Measured properties

Cu3AsS4 (I-42m, at 600 nm, luzonite, mean over grains, unpolarised, natural mineral) was studied experimentally, and its reflectance equals 28 %.
As measured, NH4Cl (at 23000 nm, solid, residual-ray band) is found to have a reflectance of 3.8 %.
AlAg2 (at 546 nm) was studied experimentally, and its reflectance equals 72 %.
As measured, Fe2O3 (at 589 nm, hematite, maximum of anisotropic reflectance) is found to have a reflectance of 28 %.